Pb5S2I6 has a band gap of around 1.8 eV.

Pb2Ru2O6.5 is a metallic conductor, and has no band gap.